Laboratory data

| composition | thermal conductivity [W/(m K)], lab-measured |
|---|---|
| Bi (in the basal plane, 298 K) | 9.2 |